Reported measurements

When ZrC (Fm-3m, NaCl type) is measured, the Vickers hardness is 2890 kgf/mm². When Mg (polycrystal, microhardness, hot extruded at 350 C, 99.5% purity) is measured, the Vickers hardness is 47.2 kgf/mm². When HfC (face-centred cubic, microhardness) is measured, the Vickers hardness is 2700 kgf/mm². When Zn (polycrystal, selective laser melted, over 99.5% dense, average) is measured, the Vickers hardness is 42 kgf/mm².